Reported measurements

Experiments find that CuSbS2 (Pnma, orthorhombic F5_6) has a density of 4.98 g/cm³.
Experiments find that BAs (F-43m, zincblende, 300 K) has a density of 5.22 g/cm³.
Experiments find that USi3 (cubic) has a density of 8.15 g/cm³.
Experiment gives Pu (δ, 593 K) a density of 15.9 g/cm³.